Experiments find that CaTa4O11 (P6322) has a unit cell of a = 6.217 Å, c = 12.271 Å.
Experiment gives V0.96Ti0.04O2 (M1, 298 K) a unit cell of a = 5.767 Å, b = 4.526 Å, c = 5.384 Å.
Experiments find that Ca12Al14O33 (cubic) has a unit cell of a = 11.95 Å.
Experiment gives FeS (P4/nmm, tetragonal, natural mineral, metal-rich M1.05S with some Ni and Co) a unit cell of a = 3.676 Å, c = 5.032 Å.
Experiments find that ZrO2 (P42/nmc, tetragonal) has a unit cell of a = 3.596 Å, c = 5.189 Å.
Experiments find that Ti0.603N0.397 (film, annealed at 700 C, compressive stress 0.27 GPa) has a unit cell of a = 4.243 Å.
Experiments find that Fe2Sc (P63/mmc, MgZn2 type, low-temperature phase) has a unit cell of c = 8.146 Å.
Experiments find that Bi12TiO20 (powder, cubic) has a unit cell of a = 10.188 Å.
Experiment gives SrBi2Ta2O9 (ceramic, sintered at 1150 C) a unit cell of a = 5.524 Å, b = 5.534 Å, c = 25.1 Å.
Experiments find that Ti2O3F (P42/mnm, rutile) has a unit cell of a = 4.63 Å, c = 2.96 Å.
Experiment gives YBa2Cu3O6.9 (orthorhombic distorted perovskite, oxygen content given only as O9-y) a unit cell of a = 3.824 Å, b = 3.891 Å, c = 11.685 Å.
Experiment gives SrTiO3 (Pm-3m, powder, cubic perovskite, powder annealed at 1200 C) a unit cell of a = 3.905 Å.
Experiment gives OsPS (arsenopyrite type, 298 K) a unit cell of c = 5.846 Å.
Experiment gives IrGe1.5Te1.5 (skutterudite) a unit cell of a = 8.963 Å.
Experiment gives Ba(Zn0.5U0.5)O3 (Fm-3m, (NH4)3FeF6 type) a unit cell of a = 8.397 Å.
Experiment gives (UO3)5(SiO2)2(H2O)6 (soddyite) a unit cell of a = 8.32 Å, b = 11.21 Å, c = 18.71 Å.